| compound | electron affinity [eV], experimental |
|---|---|
| In2O3 (Sn-doped) | 4.5 |
| GaN (p-type) | 3.3 |
| Si (approximate value) | 4.01 |
| GaAs ((110) face, cleaved surface, 298 K) | 4.13 |
| ZnS (cubic, 298 K) | 3.9 |
| In2Se3 (α, 57 nm thick nanosheet) | 3.6 |
| AlAs | 3.56 |
| ZnO | 4 |
| Ga2O3 (approximate) | 4 |
| CdS (300 K) | 4.8 |
| HfO2 | 2.07 |
| Ga2O3 | 4 |
| Cs3Sb (Fm-3m, film, DO3, approximate, p-type photocathode layer with excess Sb) | 0.45 |
| C (Fd-3m, (001) face, diamond, hydrogen removed by high-temperature heating) | 1.31 |
| SiC (P63mc, 4H, approximate value) | 3.8 |
| Xe (solid, solid xenon, conduction band minimum relative to vacuum, approximate) | 0.45 |